{"formula": "SiO2 (α (trigonal), 298 K)", "source": "lab-measured", "elastic constant C11 [GPa]": 86.6}
{"formula": "Pr (P63/mmc, α, double close-packed hexagonal, 300 K)", "source": "lab-measured", "elastic constant C11 [GPa]": 49.35}
{"formula": "Fe2SiO4 (fayalite, 298 K)", "source": "lab-measured", "elastic constant C11 [GPa]": 270.2}
{"formula": "Y2O3 (cubic)", "source": "lab-measured", "elastic constant C11 [GPa]": 224}
{"formula": "NH4LiSO4 (II, 295.15 K)", "source": "lab-measured", "elastic constant C11 [GPa]": 41.65}
{"formula": "Pb (Fm-3m, fcc, 298 K)", "source": "lab-measured", "elastic constant C11 [GPa]": 49.7}
{"formula": "Cd", "source": "lab-measured", "elastic constant C11 [GPa]": 121.2}
{"formula": "KCr(SO4)2(H2O)12 (298 K)", "source": "lab-measured", "elastic constant C11 [GPa]": 23.7}
{"formula": "NaMgF3 (orthorhombic perovskite, 298 K)", "source": "lab-measured", "elastic constant C11 [GPa]": 125.7}
{"formula": "Nb", "source": "lab-measured", "elastic constant C11 [GPa]": 246}
{"formula": "Ru (hcp)", "source": "lab-measured", "elastic constant C11 [GPa]": 562.6}
{"formula": "SiO2 (P42/mnm, stishovite (rutile structure), 298 K)", "source": "lab-measured", "elastic constant C11 [GPa]": 453}